As measured, Fe2SiO4 (fayalite, 500 K) is found to have an elastic constant C44 of 31.2 GPa.

As measured, NaBr (300 K) is found to have an elastic constant C44 of 9.98 GPa.